Laboratory data

In the laboratory, HgTe (F-43m, zincblende, 300 K) shows a gap (negative if inverted) of -0.141 eV.
In the laboratory, Sn (Fd-3m, α (diamond cubic)) shows a gap (negative if inverted) of -0.41 eV.
In the laboratory, HgSe (F-43m, zincblende, direct, 0 K) shows a gap (negative if inverted) of -0.24 eV.
According to lab measurements, HgTe (F-43m, zincblende, 300 K) has a gap (negative if inverted) of -0.15 eV.
According to lab measurements, Sn (Fd-3m, α-Sn (grey tin), diamond cubic, E0 transition at zone centre) has a gap (negative if inverted) of -0.41 eV.